Laboratory data

- SiC (at 0.1 MHz, along c): static permittivity (experimental) 10.2
- GaAs (from oscillator fit to reflectivity): static permittivity (experimental) 13
- CdSe (P63mc, wurtzite): static permittivity (experimental) 9.4
- PbZr0.5Ti0.5O3 (film, approximate, large-signal effective value at about 2 V across 400 nm polycrystalline sol-gel film): static permittivity (experimental) 1300
- Si3N4 (amorphous, film, approximate value): static permittivity (experimental) 7
- NaBrO3 (P213, NaClO3 structure, 298 K): static permittivity (experimental) 5.96
- NiWO4 (eps33, 5 to 500 kHz, along c, 298 K): static permittivity (experimental) 19.7
- BiB3O6 (α, eps22 component, constant stress, along b, 298 K): static permittivity (experimental) 8.4
- Bi4(SiO4)3 (eulytite structure, 298 K): static permittivity (experimental) 13.7
- Ba8Ta6Ni0.5Mg0.5O24 (ceramic, microwave frequency): static permittivity (experimental) 26.6
- La2O3 (film, thin film): static permittivity (experimental) 27
- BeO (along c, 298 K): static permittivity (experimental) 7.7
- LiNbO3 (trigonal, unclamped, along c): static permittivity (experimental) 30
- MgAl2O4 (Fd-3m, spinel): static permittivity (experimental) 9.19
- Bi12SiO20 (unclamped): static permittivity (experimental) 56